Task: give the experimental result for Mg3Hg (P63/mmc, Na3As type).
Answer: unit cell a = 4.83 Å, c = 8.62 Å

Q: What unit cell has been measured for VO(PO4) (P4/n, α)?
A: c = 4.11 Å.

Q: What unit cell has been measured for Na2KP3O9 (margarosanite type)?
A: a = 6.89 Å, b = 9.49 Å, c = 6.8 Å.

Q: What unit cell has been measured for V (Im-3m, bcc)?
A: a = 3.04 Å.